Reported measurements

When Hg0.8Tl0.2Ba2CuO4 (ceramic, Hg-1201, onset, as-synthesized) is measured, the superconducting temperature is 100 K.